ZrSi is a metal, with no bandgap.

ZrSiO4 exhibits a bandgap of about 6.5 eV.